| composition | electron mobility [cm²/(V s)], lab-measured |
|---|---|
| Cd3As2 (tetragonal, n-type, vapor grown, 4 sublimations, Hall, 297 K) | 11000 |
| Ga2O3 (C2/m, film, β, Si-doped, LPCVD on 0° c-sapphire, rotated in-plane domains, Hall, 298 K) | 12.26 |
| InSb (2.5e+13 carriers per cm³, I, n-type, high-purity zone-refined, 77 K) | 400000 |
| Bi (along c, 77 K) | 380000 |
| Gd0.38Y0.62N (film, 2.1e+21 carriers per cm³, deposited at 650 C, Hall, 298 K) | 0.33 |
| SiC (4H) | 720 |
| Te (γ-Se type) | 1100 |
| ZnO (P63mc, wurtzite, 300 K) | 100 |
| GaP (F-43m, 3.6e+17 carriers per cm³, zincblende, n-type, S-doped, before deformation) | 128 |
| ZnO (P63mc, wurtzite, along c, Hall, 300 K) | 170 |
| GaAs (boat grown, est. impurities 2-4e16 cm-3, 77 K) | 17000 |
| GaSb (film, 2e+18 carriers per cm³, Se-doped n-type, apparent carrier density, multi-valley conduction, Hall, 295 K) | 850 |